As measured, MgAl2O4 (Fd-3m, spinel, 1503 K) is found to have a unit cell of a = 8.174 Å.
LaSI (orthorhombic) was studied experimentally, and its unit cell equals a = 7.38 Å, b = 14.57 Å, c = 7.1 Å.
As measured, C (C60 fullerite, fcc) is found to have a unit cell of a = 14.17 Å.
As measured, Cu2P2O7 (β) is found to have a unit cell of a = 6.827 Å, b = 8.118 Å, c = 4.576 Å.
As measured, Li2PtSn (cubic) is found to have a unit cell of a = 6.27 Å.
Cu8GeS6 (α, orthorhombic) was studied experimentally, and its unit cell equals a = 7.045 Å, b = 6.966 Å, c = 9.87 Å.
As measured, Au50.5Ga35.9Ca13.6 (Im-3, 1/1 approximant, Tsai-type) is found to have a unit cell of a = 14.731 Å.
As measured, CsClO4 (BaSO4 type) is found to have a unit cell of a = 9.82 Å, b = 6 Å, c = 7.79 Å.
As measured, Cs2TiCl6 (Fm-3m, K2PtCl6 type (J1_1)) is found to have a unit cell of a = 10.24 Å.
As measured, Nb3Ga (arc-melted, annealed) is found to have a unit cell of a = 5.17 Å.
Al0.9841Si0.0159 (Fm-3m, A1 (fcc), solid solubility limit) was studied experimentally, and its unit cell equals a = 4.048 Å.
Sc2SiO5 (monoclinic C2/c) was studied experimentally, and its unit cell equals a = 9.961 Å, b = 6.429 Å, c = 12.03 Å.
As measured, Ni0.88Zn0.14Fe2.00O4 (Fd-3m, spinel) is found to have a unit cell of a = 8.34 Å.
As measured, EuOF (Fm-3m, cubic fluorite, 1073 K) is found to have a unit cell of a = 5.53 Å.
As measured, Sn1.64Pb4.36Bi2Se9 (orthorhombic) is found to have a unit cell of a = 4.247 Å, b = 14.073 Å, c = 32.383 Å.
LiF (fcc, 298 K) was studied experimentally, and its unit cell equals a = 4.026 Å.
K2NaAlF6 (Fm-3m, cubic elpasolite) was studied experimentally, and its unit cell equals a = 8.122 Å.
As measured, K2W6O19 (powder) is found to have a unit cell of a = 7.305 Å, c = 7.631 Å.
As measured, SrBi2Ta2O9 (ceramic, sintered at 1100 C) is found to have a unit cell of a = 5.529 Å, b = 5.513 Å, c = 25.013 Å.
Na2SnF6 (Na2SnF6 type) was studied experimentally, and its unit cell equals a = 5.06 Å, b = 5.06 Å, c = 11.31 Å.
Ba2SiO4 (β-K2SO4 type) was studied experimentally, and its unit cell equals a = 7.513 Å, b = 5.772 Å, c = 10.225 Å.
GdCl3(H2O)6 (298 K) was studied experimentally, and its unit cell equals c = 7.923 Å.
CoAsS (F0_1 (cobaltite/ullmannite group, listed as F1)) was studied experimentally, and its unit cell equals a = 5.56 Å.
In3.3Mo15Se19 was studied experimentally, and its unit cell equals c = 19.4 Å.